Experimental results

Measurements on Al (high purity, 293 K) yield a thermal conductivity of 230 W/(m K).

Measurements on Y (along c, 150 K) yield a thermal conductivity of 25 W/(m K).

By experiment, one obtains for Al (film, electroplated) a thermal conductivity of 234 W/(m K).

By experiment, one obtains for Pt (fcc, 293 K) a thermal conductivity of 70.1 W/(m K).

By experiment, one obtains for Au (973 K) a thermal conductivity of 272 W/(m K).

Measurements on TiO2 (polycrystal, 600 K) yield a thermal conductivity of 5.02 W/(m K).

By experiment, one obtains for Sb (373 K) a thermal conductivity of 21.9 W/(m K).

By experiment, one obtains for UO2 (811 K) a thermal conductivity of 4.15 W/(m K).

By experiment, one obtains for W (473 K) a thermal conductivity of 153 W/(m K).

Measurements on Pt (99.85% Pt, 298 K) yield a thermal conductivity of 69.2 W/(m K).

By experiment, one obtains for CaCO3 (R-3c, calcite, along c, 273 K) a thermal conductivity of 5.39 W/(m K).

Measurements on Mg0.7Zn0.3 (amorphous, melt-quenched metallic glass, derived from measured thermal diffusivity, 298 K) yield a thermal conductivity of 12.3 W/(m K).

By experiment, one obtains for SiO2 (quartz, in the basal plane, 533 K) a thermal conductivity of 3.72 W/(m K).

Measurements on Ag (99.99% pure, 873 K) yield a thermal conductivity of 386 W/(m K).

By experiment, one obtains for Fe (500 K) a thermal conductivity of 61 W/(m K).

By experiment, one obtains for Na2CO3(H2O)10 (solid) a thermal conductivity of 0.51 W/(m K).